Measured properties

As measured, Te (hexagonal) is found to have a heat capacity of 25.73 J/(mol K).
As measured, CaSO4(H2O)2 (gypsum, 273 K) is found to have a heat capacity of 182 J/(mol K).
As measured, C (Fd-3m, diamond, 300.57 K) is found to have a heat capacity of 6.201 J/(mol K).
As measured, In (A6) is found to have a heat capacity of 26.7 J/(mol K).
Pt (fcc, 273 K) was studied experimentally, and its heat capacity equals 24.4 J/(mol K).
As measured, B (amorphous, 298 K) is found to have a heat capacity of 11.958 J/(mol K).
Zn (nominal value for 0-400 C) was studied experimentally, and its heat capacity equals 24.8 J/(mol K).
As measured, FeS2 (Pa-3, pyrite, mean over 0-100 C, 273 to 373 K) is found to have a heat capacity of 65.31 J/(mol K).
ZnO (P63mc, wurtzite, 298 K) was studied experimentally, and its heat capacity equals 40.2 J/(mol K).
As measured, K2S2O8 (298 K) is found to have a heat capacity of 213.2 J/(mol K).
As measured, Cd (293 to 373 K) is found to have a heat capacity of 26.2 J/(mol K).
As measured, Zn2SiO4 (R-3, willemite, 298 K) is found to have a heat capacity of 121.3 J/(mol K).
As measured, Ca (α fcc, 298 K) is found to have a heat capacity of 25.31 J/(mol K).
As measured, EuSe (Fm-3m, cubic) is found to have a heat capacity of 51.34 J/(mol K).
As measured, TiO2 (I41/amd, anatase, 298.15 K) is found to have a heat capacity of 56.44 J/(mol K).
As measured, Al(OH)3 (gibbsite, 298.15 K) is found to have a heat capacity of 91.7 J/(mol K).